{"formula": "La0.8Sr0.2MnO3", "source": "experimental", "linear thermal expansion coefficient [10⁻⁶/K]": 11.3}
{"formula": "TiC (mean linear coefficient, 273 to 1273 K)", "source": "experimental", "linear thermal expansion coefficient [10⁻⁶/K]": 7.4}
{"formula": "CoSb3 (Im-3, skutterudite, 120 to 220 K)", "source": "experimental", "linear thermal expansion coefficient [10⁻⁶/K]": 9.1}
{"formula": "NaFe4Sb12 (filled skutterudite)", "source": "experimental", "linear thermal expansion coefficient [10⁻⁶/K]": 11}
{"formula": "BN (ceramic, hot-pressed, density 2.12 g/cm3, may contain B2O3 flux, along parallel to pressing direction, 298 to 973 K)", "source": "experimental", "linear thermal expansion coefficient [10⁻⁶/K]": 8.06}
{"formula": "Pb (293 K)", "source": "experimental", "linear thermal expansion coefficient [10⁻⁶/K]": 26.5}
{"formula": "BaSnO3 (mean coefficient, undoped)", "source": "experimental", "linear thermal expansion coefficient [10⁻⁶/K]": 9.3}
{"formula": "Hf (P63/mmc, c.p.h., provisional value, 1300 K)", "source": "experimental", "linear thermal expansion coefficient [10⁻⁶/K]": 8.4}